Measured properties

As measured, Fe (at dilute W impurity in iron, for W) is found to have a hyperfine field of 630 kOe.
As measured, YFeO3 (distorted perovskite, extrapolated to 0 K, for Fe, 0 K) is found to have a hyperfine field of 549 kOe.